Reported measurements

compound & method & saturation magnetisation [T] \\
\hline
BaFe12O19 (298 K) & experiment & 0.47 \\